Laboratory data

composition	superconducting temperature (experimental) [K]
Hg4Na (hexagonal)	3.05
SmFeAsO0.78H0.22 (P4/nmm, ZrCuSiAs type)	56
Tl2Ba2Ca2Cu3O10 (oxygen-deficient, O10-delta)	128
Rb2CsC60 (polycrystal)	32.5
Nb3Ge (Pm-3n, film, A15, sputtered, approximate, order and stoichiometry uncharacterised)	23
In (zero field)	3.4
LaRu2 (Fd-3m, C-15)	4.45
Fe1.1Te0.5Se0.5 (P4/nmm, polycrystal, tetragonal PbO type, resistive onset, approximate, nominal composition)	14